Measured properties

compound, source, defect level below the conduction band [eV]
"Si (donor, substitutional, for P)", experimental, 0.04
"GaAs (deep donor, (0/+) transition, for EL2 defect (As antisite related))", experimental, 0.75
"Si (donor, for Au, 300 K)", experimental, 0.77
"Si (acceptor, (-/0), for divacancy)", experimental, 0.43
"Si (electron irradiated, n-type, for divacancy)", experimental, 0.4
"GaN (located along dislocations, for Ga interstitial complex)", experimental, 0.91
"InP (acceptor, Cr3+/Cr2+, for Cr)", experimental, 0.41
"Si (single acceptor, n-type, DLTS activation energy, for carbon-hydrogen complex (CH, probably anti-bonding H on C))", experimental, 0.5
"Si (donor, approximate, onset of photo-ionization continuum, for P, 20 K)", experimental, 0.045
"Si (level E109, slow-diffusing, for Hf)", experimental, 0.22
"Si (enthalpy from electron thermal emission, ion-implanted gold, for Au)", experimental, 0.54
"SiC (6H, donor, for N)", experimental, 0.142